## Al (fcc, for Al)
Lab-measured results
diffusion prefactor D0: 0.14 cm²/s

## Th (alpha, for Th, 998 to 1140 K)
Lab-measured results
diffusion prefactor D0: 400 cm²/s

## Th (polycrystal, α, for Fe, 1238 to 1558 K)
Lab-measured results
diffusion prefactor D0: 0.005 cm²/s

## GaAs (n-type, Sn-doped 5e17 cm-3, for Mn, 1223 to 1373 K)
Lab-measured results
diffusion prefactor D0: 0.039 cm²/s

## Ni (for H, 220 to 330 K)
Lab-measured results
diffusion prefactor D0: 0.0019 cm²/s

## Cr0.1Ni0.9 (polycrystal, for Ni, 1313 to 1548 K)
Lab-measured results
diffusion prefactor D0: 3.3 cm²/s

## Si (interstitial oxygen, for O)
Lab-measured results
diffusion prefactor D0: 0.11 cm²/s

## Fe (Im-3m, α (bcc), for H)
Lab-measured results
diffusion prefactor D0: 0.00088 cm²/s